Measured properties

When Sr0.25Ba0.75Nb2O6 (at 633 nm, tetragonal tungsten bronze, along c, 298 K) is measured, the refractive index is 2.3.
When Se (A8 type, in the basal plane) is measured, the refractive index is 3.
Researchers measured LiNbO3 (at 589 nm, least principal value) and found that its refractive index is 2.2.
Researchers measured PbCO3 (at 589 nm, cerussite, greatest principal value) and found that its refractive index is 2.1.
When Na2Al2Si3O10(H2O)2 (at 589 nm, tetranatrolite, in the basal plane) is measured, the refractive index is 1.5.
Researchers measured ZrS2 (in the basal plane) and found that its refractive index is 3.1.
Researchers measured MgF2 (at 400 nm, in the basal plane) and found that its refractive index is 1.4.
When NaF (at microwave frequency, not optical) is measured, the refractive index is 2.3.